Measured properties

| compound | heat capacity [J/(mol K)], experimental |
|---|---|
| NbC (300 K) | 37.32 |
| ZnO (298 K) | 41 |
| ZnSe (α, 298.15 K) | 47.74 |
| Li2TiO3 (298 K) | 109.65 |
| ZrO2 (ceramic, structural ceramic) | 61.92 |
| LiCl (273 K) | 49.87 |
| Ho (298 K) | 26.4 |
| LiAlH4 (298 K) | 86 |
| TiO2 (P42/mnm, rutile, 298.15 K) | 56.48 |
| B4NH (amorphous, film, LPCVD film, approximate composition) | 80.4 |
| Na2O2 (P-62m, hexagonal, 298 K) | 89.2 |
| C (diamond, type 1, 298 K) | 6.25 |
| CdTe (300 K) | 49.2 |
| Mg2Cu (mean over 18-100 C, 291 to 373 K) | 73.86 |
| In (mean over 0-100 °C, 273 to 373 K) | 27.6 |
| Zn (commercial rolled, 293 K) | 25.8 |
| KNO2 (298 K) | 107 |
| Na (bcc, 293 K) | 28.28 |
| Ir (mean over 0-100 C, 273 to 373 K) | 25.7 |
| Fe (273 K) | 24.4 |
| S | 23.9 |
| B (amorphous, 273 to 373 K) | 13.9 |
| Te(OH)6 (298 K) | 197 |
| Cr (298 K) | 23.55 |
| RbClO3 (298 K) | 103 |
| Cd (hcp, 293 K) | 26 |
| Dy (300 K) | 27.3 |
| As (α, 298 K) | 24.98 |
| Zn (293 K) | 26.2 |
| B3O3H3 (boroxin, 298 K) | 98.3 |
| Bi (mean over 0-100 C, 273 to 373 K) | 27.2 |
| C (Fd-3m, diamond, type IIa, 300 K) | 6.13 |